Laboratory data

By experiment, one obtains for CaO (1250 K) a density of 3234 kg/m³. By experiment, one obtains for C (Fd-3m, diamond, pure mineral) a density of 3515 kg/m³. By experiment, one obtains for TiO2 (I41/amd, anatase, theoretical (X-ray) density) a density of 3895 kg/m³. Measurements on V3Si (Pm-3n, A15, Cr3Si type) yield a density of 5740 kg/m³. By experiment, one obtains for Se (grey, 293 K) a density of 4790 kg/m³. By experiment, one obtains for GaSe a density of 5040 kg/m³. By experiment, one obtains for Hg(CN)2 (298 K) a density of 3996 kg/m³. By experiment, one obtains for ZnV2O6 (C2) a density of 4350 kg/m³. By experiment, one obtains for Zr (standard conditions) a density of 6520 kg/m³. Measurements on LiAlH4 (298 K) yield a density of 917 kg/m³. Measurements on MgBr2(H2O)6 (298 K) yield a density of 2000 kg/m³. Measurements on MnO yield a density of 5360 kg/m³. By experiment, one obtains for Ca (400 K) a density of 1539 kg/m³. Measurements on Pt0.909Rh0.091 (annealed, composition converted from wt%, 273.15 K) yield a density of 20650 kg/m³. By experiment, one obtains for As (R-3m, A7, alpha-arsenic type) a density of 5700 kg/m³. By experiment, one obtains for NH4SCN (monoclinic, 298 K) a density of 1305 kg/m³. By experiment, one obtains for Mg6Fe(OH)13(CO3)(H2O)4 (brugnatellite, hexagonal) a density of 2140 kg/m³. By experiment, one obtains for Cr3Si (Pm-3n, A15) a density of 6430 kg/m³. Measurements on Bi2O3 (monoclinic) yield a density of 9200 kg/m³. Measurements on Fe2O3 (γ (maghemite)) yield a density of 4900 kg/m³. By experiment, one obtains for Cu (commercial purity, 293 K) a density of 8930 kg/m³. By experiment, one obtains for CaO (900 K) a density of 3270 kg/m³. Measurements on LiBO2(H2O)8 yield a density of 1400 kg/m³. Measurements on P (P4, 298 K) yield a density of 1820 kg/m³. By experiment, one obtains for K (Im-3m, bcc, 293.15 K) a density of 867 kg/m³. By experiment, one obtains for AlN (300 K) a density of 3260 kg/m³. Measurements on Si3N4 (amorphous, film, PECVD film, 497 nm thick, on GaAs) yield a density of 2500 kg/m³. By experiment, one obtains for Ba (600 K) a density of 3530 kg/m³. By experiment, one obtains for CdS (F-43m, sphalerite) a density of 4838 kg/m³. Measurements on Sc2O3 (Ia-3, cubic) yield a density of 3860 kg/m³. By experiment, one obtains for Kr (solid, solid at low temperature) a density of 3000 kg/m³. Measurements on Zn (200 K) yield a density of 7200 kg/m³.